Experimental results

[measured] Ti26.8Al11.5Zr1.4Nb7.4N52.9 (Fm-3m, film, NaCl type, arc ion plated on WC-8%Co, -50 V bias): Vickers hardness = 2880 kgf/mm²
[measured] Os: Vickers hardness = 800 kgf/mm²
[measured] Al0.97Mn0.03 (splat-cooled metastable solid solution, microhardness): Vickers hardness = 110 kgf/mm²
[measured] MoSi2 (film, plasma-sprayed coating, 0.1 kgf load, depends strongly on spraying conditions): Vickers hardness = 900 kgf/mm²
[measured] Os (cast, approximate value): Vickers hardness = 350 kgf/mm²
[measured] C (diamond, natural): Vickers hardness = 10000 kgf/mm²
[measured] CaCO3 (R-3c, calcite): Vickers hardness = 136 kgf/mm²
[measured] La (298 K): Vickers hardness = 51 kgf/mm²
[measured] TiN (film, unbalanced magnetron sputtered): Vickers hardness = 3150 kgf/mm²
[measured] Pu3In (Pm-3m, AuCu3 type): Vickers hardness = 185 kgf/mm²
[measured] Pb (powder, microhardness of powder particles, 10 um indent diagonal, load-dependent): Vickers hardness = 11 kgf/mm²
[measured] Co75Si15B10 (amorphous, 298 K): Vickers hardness = 910 kgf/mm²
[measured] SiO2 ((1010) face, 10 um diagonal): Vickers hardness = 1120 kgf/mm²
[measured] Pt0.442Rh0.558 (annealed): Vickers hardness = 120 kgf/mm²
[measured] MgZn (second-phase crystals in Mg alloy, 573 K): Vickers hardness = 97 kgf/mm²
[measured] Cr (film, hard bright chromium plate): Vickers hardness = 1000 kgf/mm²